Reported measurements

Fe (γ, for Co, 1333 to 1673 K) by measurement -> diffusion prefactor D0 0.029 cm²/s
CaF2 (Fm-3m, fluorite type, for Ca, 1260 to 1519 K) by measurement -> diffusion prefactor D0 5350 cm²/s
U (polycrystal, gamma, for Ni, 1060 to 1312 K) by measurement -> diffusion prefactor D0 0.00054 cm²/s
Ni0.732Al0.268 (Pm-3m, L1_2 (Cu3Au type), for Ni, 1193 to 1553 K) by measurement -> diffusion prefactor D0 3.1 cm²/s
Ti0.907Cr0.093 (Im-3m, bcc, 10 wt% Cr, for Cr, 1199 to 1450 K) by measurement -> diffusion prefactor D0 0.02 cm²/s
Si (low impurity concentration, for H, along [111]) by measurement -> diffusion prefactor D0 0.01 cm²/s
Al0.9852Zn0.0148 (polycrystal, for Zn, 673 to 837 K) by measurement -> diffusion prefactor D0 0.21 cm²/s
Pb (for Au, 463 to 593 K) by measurement -> diffusion prefactor D0 0.0087 cm²/s
Ti0.984Co0.016 (for Ti, 1073 to 1723 K) by measurement -> diffusion prefactor D0 0.0014 cm²/s
Pt (alloy initially 13.9 at% Cu, for Cu, 1314 to 1674 K) by measurement -> diffusion prefactor D0 0.048 cm²/s
Fe0.917O (polycrystal, for Fe, 973 to 1393 K) by measurement -> diffusion prefactor D0 0.011 cm²/s
CsI (for I, 680 to 830 K) by measurement -> diffusion prefactor D0 0.39 cm²/s